Values from experiment

compound, source, unit cell
"Tl (β, cI2)", experimental, a = 3.882 Å
"Ca5(PO4)3OH (P63/m, hydroxyapatite, hexagonal)", experimental, "a = 9.421 Å, c = 6.884 Å"